The bandgap is 4.13 eV for lithium thiogermanate and 2.08 eV for Li3Ge3Se6.